Values from experiment

According to lab measurements, RbBr (300 K) has a Grüneisen parameter of 1.47.
In the laboratory, GeS2 (amorphous, 10 K) shows a Grüneisen parameter of 1.2.